Values from experiment

[experimental] KZnF3 (Pm-3m): static permittivity = 8.85
[experimental] CdSe (300 K): static permittivity = 10.3
[experimental] Ba5Nb4O15 (ceramic, microwave frequency): static permittivity = 40
[experimental] SiO2 (α-quartz, constant stress (free), along c): static permittivity = 4.628
[experimental] SrTiO3 (film, at 1 GHz, approximate, epitaxial (100) composition-spread film on LaAlO3): static permittivity = 150
[experimental] SiO2 (quartz, constant strain (clamped), along c): static permittivity = 4.6
[experimental] CaSiTiO5 (at 1 MHz, 298 K): static permittivity = 45
[experimental] Al2O3 (ceramic): static permittivity = 9.2
[experimental] Bi12GeO20 (clamped, component 11, 298 K): static permittivity = 38
[experimental] Y3Ga5O12 (garnet): static permittivity = 12.6
[experimental] AlN (gate dielectric): static permittivity = 9
[experimental] Al2O3 (sapphire, at 3.4 GHz, in the basal plane, 298 K): static permittivity = 9.39